Some typical values of the gap are 0 eV for dicobalt boride and 3.47 eV for B12As2.